Reported measurements

GaPO4 (α-quartz homeotype, 298 K) was studied experimentally, and its unit cell equals a = 4.9 Å, c = 11.05 Å.

As measured, NaFeS2(H2O)2 (erdite) is found to have a unit cell of a = 10.69 Å, b = 9.12 Å, c = 5.51 Å.

As measured, RuP2 (loellingite, 298 K) is found to have a unit cell of a = 5.12 Å.

Rb2Pd(CN)4(H2O) was studied experimentally, and its unit cell equals a = 10.01 Å, b = 13.74 Å, c = 7.44 Å.

NiI2(H2O)6 (P-3m1, NiI2·6H2O type, trigonal) was studied experimentally, and its unit cell equals a = 7.64 Å, c = 4.88 Å.

Zn3(PO4)2 (high-temperature monoclinic) was studied experimentally, and its unit cell equals a = 5.07 Å, b = 8.47 Å, c = 8.77 Å.

UO3 (α) was studied experimentally, and its unit cell equals a = 3.96 Å, c = 4.16 Å.

In2Se3 (layered, 298 K) was studied experimentally, and its unit cell equals a = 4.03 Å.

Sr6BP5O20 (powder, tetragonal) was studied experimentally, and its unit cell equals a = 9.78 Å, c = 19.01 Å.

Bi2Nd2Ti3O12 (I4/mmm, Aurivillius) was studied experimentally, and its unit cell equals a = 3.81 Å, c = 32.76 Å.

Gd2S3 (α) was studied experimentally, and its unit cell equals b = 15.27 Å.

NbSr2SmCu2O7.95 (TaBa2LaCu2O8 type, 298 K) was studied experimentally, and its unit cell equals a = 3.88 Å, c = 11.64 Å.

Ge2SbTe4 (Fm-3m, film, NaCl type, metastable) was studied experimentally, and its unit cell equals a = 5.97 Å.

U3O7 (β (tetragonal)) was studied experimentally, and its unit cell equals c = 5.56 Å.

Al2Mg0.5Gd0.5 (P63/mmc) was studied experimentally, and its unit cell equals c = 8.88 Å.

As measured, Rb2Se (Fm-3m, cubic) is found to have a unit cell of a = 8.01 Å.

As measured, Ni12P5 (Ni12P5 LT, annealed at 850 C, multiphase sample) is found to have a unit cell of c = 5.07 Å.

GdFe4 (hexagonal) was studied experimentally, and its unit cell equals a = 5.15 Å, c = 6.64 Å.

As measured, BaTe (Fm-3m, NaCl type, 298 K) is found to have a unit cell of a = 7 Å.

As measured, Ag2Se (orthorhombic, 473 K) is found to have a unit cell of a = 4.36 Å, b = 7.08 Å, c = 7.9 Å.

As measured, Fe (Im-3m, β (bcc), high-temperature paramagnetic phase) is found to have a unit cell of a = 2.9 Å.

As measured, MnAl3 (orthorhombic) is found to have a unit cell of c = 12.59 Å.

GaSe (β) was studied experimentally, and its unit cell equals a = 3.75 Å.

TbPdTl (P-62m, Fe2P type) was studied experimentally, and its unit cell equals a = 7.75 Å, c = 3.77 Å.